Reported measurements

## Na (273 K)
Lab-measured results
thermal conductivity: 138 W/(m K)

## LiCaAlF6 (Cr-doped, along c, 298 K)
Lab-measured results
thermal conductivity: 5.14 W/(m K)

## GaAs (film, polycrystalline MBE film 0.1 um thick on diamond, through-thickness, 298 K)
Lab-measured results
thermal conductivity: 8.1 W/(m K)

## Au (fcc, 293 K)
Lab-measured results
thermal conductivity: 310 W/(m K)

## SiC (6H, semi-insulating, along c, 300 K)
Lab-measured results
thermal conductivity: 273 W/(m K)

## CeS1.33 (ceramic, lattice part, sintered, 298 K)
Lab-measured results
thermal conductivity: 1.5 W/(m K)

## Al13Co4 (orthorhombic, total, along a, 300 K)
Lab-measured results
thermal conductivity: 12.5 W/(m K)

## SiO2 (amorphous, fused silica, 296 K)
Lab-measured results
thermal conductivity: 1.3873 W/(m K)

## SiB6 (343 K)
Lab-measured results
thermal conductivity: 9.62 W/(m K)

## Ni (highest-purity specimen, 100 K)
Lab-measured results
thermal conductivity: 158 W/(m K)

## Cu (film, electroplated)
Lab-measured results
thermal conductivity: 380 W/(m K)

## Na0.04Ca0.96Al1.96Si2.04O8 (polycrystal, plagioclase (anorthite), mineral aggregate, average over orientations, 298 K)
Lab-measured results
thermal conductivity: 1.68 W/(m K)

## GaN (hexagonal, approximate)
Lab-measured results
thermal conductivity: 170 W/(m K)

## LiCaAlF6 (P-31c, Cr3+-doped laser crystal, along c)
Lab-measured results
thermal conductivity: 5.14 W/(m K)

## BeO (P63mc, bromellite, 500 K)
Lab-measured results
thermal conductivity: 200 W/(m K)

## MgAl2O4 (Fd-3m, ceramic, spinel, 373 K)
Lab-measured results
thermal conductivity: 17 W/(m K)

## LiSrAlF6 (P-31c, colquiriite, undoped, along c)
Lab-measured results
thermal conductivity: 3.1 W/(m K)

## Au (approximate, near room temperature, 298 K)
Lab-measured results
thermal conductivity: 293 W/(m K)

## Nd2Zr2O7 (Fd-3m, ceramic, pyrochlore, approximate value, 293 K)
Lab-measured results
thermal conductivity: 1.42 W/(m K)

## Si (film, p+ doped polysilicon, CMOS layer, 300 K)
Lab-measured results
thermal conductivity: 17 W/(m K)

## Al (commercially pure aluminium)
Lab-measured results
thermal conductivity: 234 W/(m K)

## Eu (Im-3m, bcc)
Lab-measured results
thermal conductivity: 13 W/(m K)

## UO2 (ceramic, pore-free)
Lab-measured results
thermal conductivity: 7.33 W/(m K)

## Cu (4N purity, residual resistance ratio 160, maximum, 18 K)
Lab-measured results
thermal conductivity: 3100 W/(m K)